{"formula": "Cu2SnFeS4 (stannite)", "source": "lab-measured", "reflectance [%]": 28}
{"formula": "Na (at 472 nm, computed from measured optical constants)", "source": "lab-measured", "reflectance [%]": 95.2}
{"formula": "PdSbSe (P213, at 589 nm, milotaite, natural)", "source": "lab-measured", "reflectance [%]": 47.6}
{"formula": "Ag3SbS3 (pyrargyrite, white light (3050 K source), relative to pyrite 54.5%, mean over orientations, 298 K)", "source": "lab-measured", "reflectance [%]": 29.6}
{"formula": "Cu2S (at 370 nm, chalcocite, mean over polished natural grains, unpolarised)", "source": "lab-measured", "reflectance [%]": 31.9}
{"formula": "Cu (film, at 400 nm, normal incidence, mirror coating)", "source": "lab-measured", "reflectance [%]": 47.5}
{"formula": "Pb3Sb8S15 (C2/c, at 700 nm, fülöppite, R1, lower polarised reflectance)", "source": "lab-measured", "reflectance [%]": 26.5}
{"formula": "AgFe2S3 (Pmmn, at 580 nm, argentopyrite, R2, higher reflectance of anisotropic section)", "source": "lab-measured", "reflectance [%]": 35.8}